Experimental results

Cu3Au (disordered, just above ordering temperature, 20 g load, 30 s dwell, 673 K) was studied experimentally, and its microindentation hardness equals 85.6 kgf/mm². As measured, NbC (fcc, 50 gf load) is found to have a microindentation hardness of 2065 kgf/mm².